Li₃CuO₃ possesses a band gap of 0.88 eV.

For LiB₃O₅, the band gap is 7.78 eV.

Li₂SnS₃ possesses a band gap of about 2.38 eV.

Li₂Nd₂Ti₃O₁₀ is a wide-gap material whose band gap is 3.65 eV.